Cr (at 912 nm) | experimental | refractive index 4.42
AlAs (at 3000 nm) | experimental | refractive index 2.87
GaAs (typical value) | experimental | refractive index 3.35
Cu (at 1060 nm, 298 K) | experimental | refractive index 0.15
CaCO3 (R-3c, at 486.1 nm, calcite, along c, 291 K) | experimental | refractive index 1.4907
BiF3 (at 589 nm) | experimental | refractive index 1.86
Ca2SiO4 (at 589 nm, β (larnite), middle principal value) | experimental | refractive index 1.715
K0.8Na0.2Ba2Nb5O15 (at 1064.2 nm, in the basal plane) | experimental | refractive index 2.2601
Zn2AsO4OH (P-1, at 589 nm, paradamite, least principal value) | experimental | refractive index 1.726
TiO2 (Pbca, at 535 nm, brookite, least principal value) | experimental | refractive index 2.6265
CsI (at 589 nm, eightfold-coordinated structure) | experimental | refractive index 1.788
CaTiSiO5 (at 589 nm, titanite, greatest principal value) | experimental | refractive index 2.009
Pb31Cu24Cl62(OH)48 (I4/mmm, at 589 nm, pseudoboleite, along c) | experimental | refractive index 2
Ag (film, at 4000 nm, 298 K) | experimental | refractive index 1.89
Ge (in the infrared) | experimental | refractive index 4.003
CdS (at 625 nm, hexagonal, in the basal plane) | experimental | refractive index 2.458